Experimental results

Q: What Vickers hardness has been measured for Ti0.512Al0.483Cr0.005 (TiAl alloy with 0.5% Cr)?
A: 300 kgf/mm².

Task: give the experimental result for VB (load 0.05 kgf).
Answer: Vickers hardness 2300 kgf/mm²

Task: give the experimental result for Rh (electrodeposited).
Answer: Vickers hardness 800 kgf/mm²

Task: give the experimental result for (Ni0.75Si0.08B0.17)99Al1 (amorphous, melt-spun wire).
Answer: Vickers hardness 780 kgf/mm²

Task: give the experimental result for WC (simple hexagonal, 50 g load).
Answer: Vickers hardness 1730 kgf/mm²

Q: What Vickers hardness has been measured for TiB2?
A: 3310 kgf/mm².

Task: give the experimental result for MoC (simple hexagonal).
Answer: Vickers hardness 1480 kgf/mm²

Task: give the experimental result for Zn (298 K).
Answer: Vickers hardness 35 kgf/mm²